Ru2Si3 (orthorhombic)
Band-gap energy: 1.08 eV

URu2Al10
Band-gap energy: 0 eV

LaRu2P2
Band-gap energy: 0 eV

RuTi
Band-gap energy: 0 eV